Measured properties

| formula | melting point [°C], experimental |
|---|---|
| F2O2 (solid, triple point) | -163.5 |
| BeF2 | 545 |
| PbBi4Se7 (incongruent) | 675 |
| Li2SiO3 | 1178 |
| NaB3O5 (II) | 728 |
| BN | 3030 |
| CoFe2O4 | 1571 |
| GeO2 (β) | 1116 |
| Zn2SiO4 (willemite, congruent) | 1512 |
| Br2O (solid, midpoint of a reported range) | -17.5 |
| K2Cd(CN)4 (approximate) | 450 |
| TiSi2 (approximate) | 1540 |